In the laboratory, Ca2Be3O5 (cubic) shows a unit cell of a = 14 Å.
In the laboratory, TlGaP2O7 (NaFeP2O7 (I) type) shows a unit cell of a = 7.47 Å, b = 9.82 Å, c = 8.21 Å.
According to lab measurements, PrSn3 (Pm-3m, Cu3Au (L1_2) type) has a unit cell of a = 4.71 Å.
According to lab measurements, CuI (F-43m, γ, zinc blende, 298 K) has a unit cell of a = 6.06 Å.
In the laboratory, CaMn(SiO3)2 (bustamite, triclinic) shows a unit cell of a = 7.74 Å, b = 7.16 Å, c = 13.82 Å.
According to lab measurements, BaCa(CO3)2 (alstonite) has a unit cell of a = 17.38 Å, c = 6.12 Å.
According to lab measurements, Ba0.75Sr0.25RuO3 (P63/mmc, 4H) has a unit cell of a = 5.7 Å, c = 9.47 Å.
In the laboratory, Bi (trigonal) shows a unit cell of a = 4.55 Å, c = 11.86 Å.